{"formula": "Sr2RuO4 (n = 1 Ruddlesden-Popper, clean limit)", "source": "experimental", "superconducting temperature [K]": 1.5}
{"formula": "Sn", "source": "experimental", "superconducting temperature [K]": 3.9}
{"formula": "Tl2Ba2CuO6 (Tl2201, onset)", "source": "experimental", "superconducting temperature [K]": 90}
{"formula": "Nb (approximate)", "source": "experimental", "superconducting temperature [K]": 9}
{"formula": "YBa2Cu3O7 (oxygen-deficient O7-x with x up to 0.1)", "source": "experimental", "superconducting temperature [K]": 95}
{"formula": "BSr2Ca2Cu3O9 (B-1223)", "source": "experimental", "superconducting temperature [K]": 75}
{"formula": "TaNbZrTi (film, bcc, magnetron sputtered)", "source": "experimental", "superconducting temperature [K]": 8}
{"formula": "Sn0.95In0.05 (mean free path 35.8 nm)", "source": "experimental", "superconducting temperature [K]": 3.68}